Values from experiment

According to lab measurements, CsPbBr3 (film, 5e+09 carriers per cm³, orthorhombic perovskite, close-space sublimed polycrystalline film, Hall) has a hole mobility of 0.013 cm²/(V s).
In the laboratory, PbSe (maximum value, Hall, 77 K) shows a hole mobility of 13700 cm²/(V s).
In the laboratory, GaP (F-43m, 2e+17 carriers per cm³, zinc blende, Cu-doped, strongly compensated, approximate, Hall, 298 K) shows a hole mobility of 100 cm²/(V s).
According to lab measurements, GaN (p-type, doping level 8e17 cm-3, approximate value, Hall, 298 K) has a hole mobility of 15 cm²/(V s).
In the laboratory, Hg0.7Cd0.3Te (film, 1e+18 carriers per cm³, p-type, as-grown epilayer, Hall, 300 K) shows a hole mobility of 60 cm²/(V s).
In the laboratory, Si (film, 4.5e+15 carriers per cm³, p-type, 1.5 um (111) heteroepitaxial film on spinel, as deposited, Hall) shows a hole mobility of 350 cm²/(V s).
In the laboratory, Te (1.6e+14 carriers per cm³, p-type, Hall, 77 K) shows a hole mobility of 2700 cm²/(V s).
In the laboratory, LaCrO3 (Mg-doped (2-10 at%), small-polaron hopping, approximate, from conductivity versus carrier concentration, 1573 K) shows a hole mobility of 0.05 cm²/(V s).
In the laboratory, CsSnI3 (1e+17 carriers per cm³, p-type from Sn vacancies, highest reported value, Hall, 298 K) shows a hole mobility of 585 cm²/(V s).
In the laboratory, ZnS (purest material, drift, 300 K) shows a hole mobility of 10 cm²/(V s).
In the laboratory, Ga0.51In0.49P (p-type, majority carriers, 298 K) shows a hole mobility of 75 cm²/(V s).
In the laboratory, Si (doping 1e17 cm-3, 300 K) shows a hole mobility of 350 cm²/(V s).